Al6(AsO4)3(OH)9(H2O)13 (penberthycroftite, monoclinic, 298 K) | lab-measured | unit cell a = 7.789 Å, b = 24.777 Å, c = 15.737 Å
TiCr2 (P63/mmc, MgZn2 type) | lab-measured | unit cell a = 4.932 Å, c = 7.961 Å
Na2Ca2Si3O9 (R-3m, combeite) | lab-measured | unit cell a = 10.429 Å, c = 13.149 Å
Sb2S3 (D5_8 type) | lab-measured | unit cell a = 11.22 Å, b = 11.3 Å, c = 3.84 Å
ZrSiO4 (zircon) | lab-measured | unit cell a = 6.59 Å, c = 5.94 Å
GaN (hexagonal) | lab-measured | unit cell a = 3.2 Å
Si (wurtzite) | lab-measured | unit cell a = 3.8 Å
GdFeO3 (orthorhombic) | lab-measured | unit cell a = 5.349 Å, b = 5.611 Å, c = 7.669 Å